Experimental results

- Na4XeO6 (3d5/2, for Xe): core-level binding energy (measured) 674.1 eV
- Ca (3s, for Ca): core-level binding energy (measured) 44.3 eV
- Bi2O3 (O 1s, average of database entries, for O): core-level binding energy (measured) 530 eV
- NdCoO3 (2p1/2, Co3+, for Co): core-level binding energy (measured) 795.5 eV
- Cu2O (film, O 1s, lattice oxygen, surface oxide islets on oxidized Pd47Cu53 alloy, for O): core-level binding energy (measured) 530.5 eV
- Ga2O3 (film, β, 1s, for O): core-level binding energy (measured) 531.4 eV
- PrOCl (Pr 3d main peak, before sputtering, C 1s at 284.6 eV, for Pr): core-level binding energy (measured) 932.9 eV
- TiH1.9 (2p3/2, for Ti): core-level binding energy (measured) 454.5 eV